Values from experiment

When Ru2B3 (298 K) is measured, the microindentation hardness is 14.9 GPa.
When AgGaSe2 is measured, the microindentation hardness is 3.1 GPa.
Researchers measured LaSi2 (load 0.5-0.8 N, 293 K) and found that its microindentation hardness is 4.76 GPa.
Researchers measured Mo2C (ceramic) and found that its microindentation hardness is 15 GPa.
When Al2O3 is measured, the microindentation hardness is 11.8 GPa.
When Mo2N (film, 50 g load, nitride layer grown on Mo in ammonia at 950-1130 C) is measured, the microindentation hardness is 20 GPa.
Researchers measured Si3N4 and found that its microindentation hardness is 34.5 GPa.
Researchers measured Mo5Si3 (tetragonal) and found that its microindentation hardness is 11.7 GPa.